Measured properties

## Zr0.76Fe0.24 (amorphous, sputtered, annealed 1 h at 250 C; linear part extrapolated to R = 0)
Measured results
superconducting temperature: 1.57 K

## LaMo6Se8 (Chevrel phase)
Measured results
superconducting temperature: 11.4 K

## Ti55Nb30Si15 (amorphous, before cold rolling)
Measured results
superconducting temperature: 4.9 K

## Pd16S7 (cubic, nominal Pd2.2S)
Measured results
superconducting temperature: 1.63 K

## NbS2
Measured results
superconducting temperature: 6 K

## UPt3 (approximate, two transitions about 50 mK apart)
Measured results
superconducting temperature: 0.5 K

## Cd2Re2O7 (α-pyrochlore)
Measured results
superconducting temperature: 1 K

## Ti0.94Mo0.05Al0.01 (martensite, quenched)
Measured results
superconducting temperature: 3.1 K